According to lab measurements, Li2SO4 has a density of 2.2 g/cm³. According to lab measurements, S (β, monoclinic, 376 K) has a density of 1.9 g/cm³. According to lab measurements, H2O (ice, density minimum of ice near freezing point) has a density of 0.92 g/cm³. In the laboratory, Mn4Mg(AsO4)2(OH)4(H2O)4 (P21/c, akrochordite, calculated from X-ray cell) shows a density of 3.3 g/cm³. According to lab measurements, Al2SiO5 (kyanite, specific gravity of mineral) has a density of 3.6 g/cm³. According to lab measurements, NaNO3 (trigonal) has a density of 2.3 g/cm³. According to lab measurements, TiO2 (I41/amd, powder, anatase, 298 K) has a density of 3.8 g/cm³. In the laboratory, AgIn5S8 (Fd-3m, spinel, experimental, not X-ray) shows a density of 4.8 g/cm³. In the laboratory, NbBr4 shows a density of 4.7 g/cm³. In the laboratory, MgTiO3 (R-3, geikielite, ilmenite type, 299 K) shows a density of 3.9 g/cm³. According to lab measurements, Ca5(PO4)3Cl (chlorapatite, X-ray density, synthetic) has a density of 3.2 g/cm³. According to lab measurements, Ta3N5 has a density of 9.8 g/cm³. According to lab measurements, Mn(OH)2 (pyrochroite) has a density of 3.2 g/cm³. According to lab measurements, P (β white, low-temperature phase, actual measurement temperature unclear) has a density of 1.9 g/cm³. According to lab measurements, WC (hexagonal, theoretical (fully dense), approximate) has a density of 16 g/cm³. In the laboratory, SiO2 (α-cristobalite, 298 K) shows a density of 2.3 g/cm³. According to lab measurements, BeAl2O4 (Pnma, chrysoberyl, calculated from X-ray cell) has a density of 3.7 g/cm³. According to lab measurements, KCN (cubic, 298 K) has a density of 1.6 g/cm³. In the laboratory, NaBH4 shows a density of 1.1 g/cm³. In the laboratory, Cu5FeS4 (bornite, given as specific gravity) shows a density of 5.2 g/cm³. According to lab measurements, Cd (polycrystal, drawn) has a density of 8.7 g/cm³. In the laboratory, KIO3 (P21/m, monoclinic) shows a density of 3.9 g/cm³. In the laboratory, DyFeO3 (perovskite, from unit-cell volume) shows a density of 7.8 g/cm³. According to lab measurements, Ni (given as specific gravity, 298 K) has a density of 8.9 g/cm³.